AlSb (cubic, 298 K) | measured | band gap 1.62 eV